Measured properties

When Cu2SnS3 (at 580 nm, mohite) is measured, the reflectance is 25.7 %.
Researchers measured Fe (at 589 nm, native iron mineral, may contain Ni) and found that its reflectance is 58 %.
When Co (at 9380 nm) is measured, the reflectance is 96.4 %.
Researchers measured Mn7SiO12 (I41/acd, at 400 nm, braunite, R1, lower of two polarised values) and found that its reflectance is 23.4 %.
Researchers measured Pb9Sb22S42 (P63, at 700 nm, zinkenite, R2, higher of anisotropic pair) and found that its reflectance is 36.3 %.
Researchers measured Os (at 632 nm) and found that its reflectance is 42 %.
When Bi4Se2S (laitakarite, mean, green light, in air, natural mineral) is measured, the reflectance is 50 %.
When Pd3Pb2 (at 580 nm, plumbopalladinite, R2, natural mineral) is measured, the reflectance is 57.1 %.
When Ni3Bi2S2 (at 650 nm, parkerite, in air, polished section, maximum (Rg) vibration direction) is measured, the reflectance is 49 %.
Researchers measured CuBiS2 (Pnma, at 400 nm, emplectite, R1, lower polarised reflectance) and found that its reflectance is 28.7 %.
When NiAs2 (at 625 nm, pararammelsbergite, mean of measurements, unpolarised light, polished ore section) is measured, the reflectance is 59.5 %.
Researchers measured Ge (at 563.5 nm) and found that its reflectance is 51.6 %.